Laboratory data

Mo0.451W0.549 (chemical interdiffusion, composition converted from wt%, for W, 2273 to 2773 K) | experimental | activation energy of diffusion 438.4 kJ/mol
Al (chemical interdiffusion, 0-0.2 mol% Cu, for Cu, 778 to 908 K) | experimental | activation energy of diffusion 130.5 kJ/mol
Mg2SiO4 (olivine, Mn-Mg interdiffusion, extrapolated to pure forsterite, for Mn, along c) | experimental | activation energy of diffusion 429 kJ/mol
Sn (body-centred tetragonal, for Sn, in the basal plane, 433 to 501 K) | experimental | activation energy of diffusion 105 kJ/mol
MgO (<700 ppm total impurity, argon, for Mg, 1723 to 2673 K) | experimental | activation energy of diffusion 266.1 kJ/mol
Ta (polycrystal, for Mo) | experimental | activation energy of diffusion 339.1 kJ/mol
Zr (β, for He, 1273 to 1673 K) | experimental | activation energy of diffusion 149 kJ/mol
Ag0.83Au0.17 (198Au tracer, for Au, 991 to 1220 K) | experimental | activation energy of diffusion 198 kJ/mol
MoSi2 (I4/mmm, C11b, for Si, in the basal plane) | experimental | activation energy of diffusion 186 kJ/mol
Th (beta, for O, 1713 to 1973 K) | experimental | activation energy of diffusion 46 kJ/mol
Co94Fe6 (Curie temperature to 1573 K, for Fe) | experimental | activation energy of diffusion 261.7 kJ/mol
Co0.2Ni0.8 (intrinsic diffusion in concentration gradient, for Ni, 1263 to 1423 K) | experimental | activation energy of diffusion 244 kJ/mol